By experiment, one obtains for SiC (whiskers) a density of 3.2 g/cm³.